Values from experiment

- MgSiO3 (protoenstatite, 573 to 973 K): linear thermal expansion coefficient (lab-measured) 9.8 10⁻⁶/K
- Al2O3 (ceramic, 99.6% alumina substrate, 298 K): linear thermal expansion coefficient (lab-measured) 6.3 10⁻⁶/K
- Sc (P63/mmc, hcp, in the basal plane): linear thermal expansion coefficient (lab-measured) 9.3 10⁻⁶/K
- Te (A8, 313 K): linear thermal expansion coefficient (lab-measured) 16.8 10⁻⁶/K
- ZrN (cubic): linear thermal expansion coefficient (lab-measured) 6.97 10⁻⁶/K
- Fe0.44Rh0.56 (well-annealed, provisional recommended values, 150 K): linear thermal expansion coefficient (lab-measured) 6.3 10⁻⁶/K
- TaC (mean value): linear thermal expansion coefficient (lab-measured) 7.4 10⁻⁶/K
- Y (hexagonal, 673 K): linear thermal expansion coefficient (lab-measured) 10.8 10⁻⁶/K
- BeO (ceramic, substrate ceramic): linear thermal expansion coefficient (lab-measured) 6 10⁻⁶/K
- LaCrO3 (undoped): linear thermal expansion coefficient (lab-measured) 9.5 10⁻⁶/K
- Sn (Fd-3m, gray tin (α), 140 to 298 K): linear thermal expansion coefficient (lab-measured) 4.8 10⁻⁶/K
- Zr (P63/mmc, polycrystal, hcp, 100 K): linear thermal expansion coefficient (lab-measured) 4 10⁻⁶/K
- Ti (polycrystal, alpha, commercial purity, 99.5% Ti, 298 to 589 K): linear thermal expansion coefficient (lab-measured) 9.36 10⁻⁶/K
- K0.835Na0.165AlSi3O8 (microcline, along c, 1273 K): linear thermal expansion coefficient (lab-measured) 1.3 10⁻⁶/K
- Sn (I41/amd, polycrystal, β, average linear expansion, 300 K): linear thermal expansion coefficient (lab-measured) 23.5 10⁻⁶/K
- Mg2Si2O6 (protoenstatite, mean above 1080 °C, along b): linear thermal expansion coefficient (lab-measured) 15 10⁻⁶/K
- Zn (in the basal plane, 293 to 523 K): linear thermal expansion coefficient (lab-measured) 15 10⁻⁶/K
- AlN (ceramic, 220 W/m/K grade substrate, 313 to 1073 K): linear thermal expansion coefficient (lab-measured) 5.2 10⁻⁶/K
- Mg (P63/mmc, hcp, along c, 373 to 473 K): linear thermal expansion coefficient (lab-measured) 28.7 10⁻⁶/K
- AlN (P63mc, powder, wurtzite, along c, 300 K): linear thermal expansion coefficient (lab-measured) 3.48 10⁻⁶/K
- Cu0.581Ni0.419 (constantan, 60 wt% Cu, 40 wt% Ni, 82 to 289 K): linear thermal expansion coefficient (lab-measured) 12.22 10⁻⁶/K
- SrTiO3 (Pm-3m, cubic perovskite): linear thermal expansion coefficient (lab-measured) 10 10⁻⁶/K
- Mg (in the basal plane, 200 K): linear thermal expansion coefficient (lab-measured) 22.3 10⁻⁶/K
- Lu3Al5O12 (Ia-3d, garnet): linear thermal expansion coefficient (lab-measured) 9.3 10⁻⁶/K